Measured properties

| compound | zone-centre TO phonon [cm⁻¹], measured |
|---|---|
| ZnO (hexagonal, E1, in the basal plane) | 412 |
| Si (Fd-3m, diamond) | 520 |
| BaF2 (Fm-3m, fluorite, 298 K) | 184 |
| AgI (P63mc, β, wurtzite, E1) | 106 |
| ZnO (A1, along c) | 377 |
| In0.3Ga0.7As (GaAs-like mode, x approximately 0.3) | 262 |
| NaCl | 165 |
| KBr (Fm-3m, NaCl structure) | 115 |